Measured properties

Measurements on Fe (thermocouple wire, technically pure, 293 K) yield a heat capacity of 25.7 J/(mol K).

By experiment, one obtains for H2O (ice, 273 K) a heat capacity of 37.65 J/(mol K).

Measurements on Co (298 K) yield a heat capacity of 25.04 J/(mol K).

By experiment, one obtains for TiCl3 (α, 298 K) a heat capacity of 97.2 J/(mol K).

By experiment, one obtains for CaF2 (293 K) a heat capacity of 71.1 J/(mol K).

Measurements on Fe2O3 (haematite (α), 273 K) yield a heat capacity of 97.5 J/(mol K).

Measurements on LaF3 yield a heat capacity of 99.2 J/(mol K).

Measurements on BeAl2O4 (chrysoberyl, Cr-doped (alexandrite), 298 K) yield a heat capacity of 106 J/(mol K).

Measurements on CaCO3 (R-3c, calcite, 293 K) yield a heat capacity of 80 J/(mol K).

By experiment, one obtains for Si a heat capacity of 18.77 J/(mol K).

By experiment, one obtains for BN (F-43m, cubic (zincblende), 300 K) a heat capacity of 15.97 J/(mol K).

Measurements on Bi (293 K) yield a heat capacity of 27 J/(mol K).

Measurements on Gd3Ga5O12 (Nd-doped) yield a heat capacity of 380 J/(mol K).

Measurements on Rb (273 K) yield a heat capacity of 28.62 J/(mol K).

Measurements on U3O8 (298 K) yield a heat capacity of 238.4 J/(mol K).

Measurements on Zr (293 K) yield a heat capacity of 25.1 J/(mol K).